Experimental results

compound & method & heat of fusion [kJ/mol] \\
\hline
Xe (fcc, at triple point) & experiment & 2.3 \\